Reported measurements

NaI (Fm-3m, rocksalt, isothermal, from compiled elastic constants, 298 K) | lab-measured | bulk modulus 14.91 GPa
CaGeO3 (perovskite) | lab-measured | bulk modulus 198 GPa